Reported measurements

Si (n-type, highest reported value, with IrSi3) | measured | Schottky barrier for electrons 0.94 eV
Si (n-type Si, polycrystalline silicide, same on (111) and (100), with NiSi2) | measured | Schottky barrier for electrons 0.66 eV
Si ((100) face, n-type, n = 2e15 cm-3, 100 Å Au film, with Au) | measured | Schottky barrier for electrons 0.82 eV
AlAs (n-type, typical value, with Pt) | measured | Schottky barrier for electrons 1 eV
Si ((111) face, flat-band barrier, vacuum-cleaved surface, with Pb) | measured | Schottky barrier for electrons 0.72 eV
Al0.09Ga0.91N (film, Ni/Au contact, annealed at 600 C, apparent barrier, ideality factor 2.25, with Ni) | measured | Schottky barrier for electrons 1 eV
Si (chemically prepared surface, with Au, 298 K) | measured | Schottky barrier for electrons 0.79 eV
GaAs ((100) face, electroless Au on Pd-activated surface, submonolayer Pd at interface, with Au, 298 K) | measured | Schottky barrier for electrons 0.83 eV